Reported measurements

formula, source, Vickers hardness [kgf/mm²]
NbVAlTi (bcc), experimental, 440
Ti1.5ZrVNb, experimental, 383
"WSi2 (I4/mmm, C11b, MoSi2 type)", experimental, 1090
VC (cubic), experimental, 2950
"Ta (polycrystal, arc-melted ingot, as cast, 673 K)", experimental, 82
Mo0.674Re0.326 (300 K), experimental, 332
W2B5 (HV 0.05 (50 gf load)), experimental, 2600
"Mg3Si4O10(OH)2 (talc, approximate, rounded value)", experimental, 10
W2C (hexagonal), experimental, 2900
"TiN (fcc, HV0.05)", experimental, 2300
"Ni (polycrystal, annealed)", experimental, 125
"TiO2 (rutile, 100 g load, mean value, natural mineral)", experimental, 1140
"Mg24Y5 (second-phase crystals in Mg alloy, 293 K)", experimental, 218
"Si3N4 (ceramic, 20 kg load, HIP-treated bearing-grade ceramic with grain-boundary phase)", experimental, 1500
TaSi2 (HV 0.10 (0.1 kgf load)), experimental, 1250
"LiF (Fm-3m, NaCl-type)", experimental, 123
"PtCu (rhombohedral mineral, 50 g load, along [10-10])", experimental, 204
Mo2B5, experimental, 2350
"Pt0.927Cu0.073 (quenched, disordered solid solution)", experimental, 105
"Pd2Sb (Cmc21, naldrettite, 50 g load)", experimental, 393
"TiC0.65 (film, 50 g load)", experimental, 2550
"Pt (99.99% pure, vacuum annealed 3 h at 1300 C, 673 K)", experimental, 51
"Al13Fe4 (monoclinic, 0.25 N load)", experimental, 1070
"Zr0.8Dy0.2O1.9 (Fm-3m, polycrystal, cubic fluorite, arc-melted, 50 g load, nominal composition)", experimental, 1450
"Rh (Fm-3m, fcc)", experimental, 122
TiC0.94, experimental, 3230
"HfB2 (microhardness, load-dependent, approximate guide value)", experimental, 2900
Al5Nb44Ti35V5Zr11 (bcc), experimental, 295
Mo0.9929Pt0.0071 (411 K), experimental, 227
"Pt0.968Sn0.032 (2 wt% solute, solution-treated and water-quenched)", experimental, 123
MgZn (573 K), experimental, 21
"PbS (Fm-3m, rock salt)", experimental, 76